Experimental results

| composition | bond length [Å], measured |
|---|---|
| CuEu2S3 (Pnma, Eu(III) site, shortest, for Eu-S) | 2.751 |